Laboratory data

Al2O3 (alumina) | experimental | melting point 2040 °C
CeAl2 (congruent) | experimental | melting point 1465 °C
PaCl5 | experimental | melting point 306 °C
NaNH2 (Fddd) | experimental | melting point 208 °C
As2S3 (monoclinic) | experimental | melting point 310 °C
BrF5 (solid) | experimental | melting point -60 °C
YbInSe2 (incongruent) | experimental | melting point 640 °C
Mo (Im-3m, bcc) | experimental | melting point 2600 °C
AuGa2 (liquidus temperature of 14K blue gold) | experimental | melting point 495 °C
WC (incongruent, peritectic) | experimental | melting point 2785 °C
SiO2 | experimental | melting point 1732 °C
Cr5B3 | experimental | melting point 1899 °C
CsSrBr3 | experimental | melting point 750 °C
CaMg(SiO3)2 (pyroxene) | experimental | melting point 1390 °C
Au2As2Te3 (congruent) | experimental | melting point 417 °C
Ca (99.9% pure) | experimental | melting point 849 °C
BaS | experimental | melting point 2200 °C
Rb2S5 | experimental | melting point 231 °C
Pt (99.9% purity) | experimental | melting point 1773 °C
Pt0.903Mo0.097 | experimental | melting point 1788 °C
KTaO3 (cubic) | experimental | melting point 1370 °C
EuB6 (cubic, approximate) | experimental | melting point 2600 °C
PbCl2 | experimental | melting point 510 °C
TiC (Fm-3m, NaCl type) | experimental | melting point 3180 °C
WC (simple hexagonal) | experimental | melting point 2785 °C
ZrBr4 (above sublimation point, under pressure) | experimental | melting point 450 °C
Nb2Al (σ phase, incongruent) | experimental | melting point 1890 °C
Pb5Sb4S11 (incongruent) | experimental | melting point 631 °C
Cu2FeSiS4 (congruent) | experimental | melting point 1002 °C
Tl2Se3 (incongruent, approximate) | experimental | melting point 280 °C
Ti | experimental | melting point 1674 °C
Al(PO3)3 (tetragonal, approximate) | experimental | melting point 1525 °C